{"formula": "BaCrO3 (P63/mmc, 14H)", "source": "measured", "unit cell": "a = 5.65 Å, c = 32.467 Å"}